Measured properties

When Fe (commercially pure) is measured, the Young's modulus is 206 GPa.
Researchers measured C (amorphous, film, amorphous carbon (DLC), filtered cathodic arc, 100 nm film on Si, 0.2 mN load) and found that its Young's modulus is 280 GPa.
Researchers measured Si3N4 (ceramic, sintered, typical value) and found that its Young's modulus is 300 GPa.
Researchers measured Pd64Ni16P20 (amorphous) and found that its Young's modulus is 94 GPa.
Researchers measured Pd (polycrystal, coarse-grained, 298 K) and found that its Young's modulus is 123 GPa.
When ThO2 (298 K) is measured, the Young's modulus is 238 GPa.
When Al2O3 (whiskers, along their axis) is measured, the Young's modulus is 430 GPa.
Researchers measured Si (whisker) and found that its Young's modulus is 160 GPa.
When Re (P63/mmc, hcp, 298 K) is measured, the Young's modulus is 470 GPa.
Researchers measured Cs (298 K) and found that its Young's modulus is 1.4 GPa.
When C0.74N0.26 (amorphous, film, sputtered at 30% N2/Ar, low density 1.2 g/cm3) is measured, the Young's modulus is 130 GPa.
When Zn (polycrystal, hcp) is measured, the Young's modulus is 99 GPa.